Values from experiment

Bi12SiO20 (intrinsic band mobility, 300 K) by measurement -> electron mobility 3.4 cm²/(V s)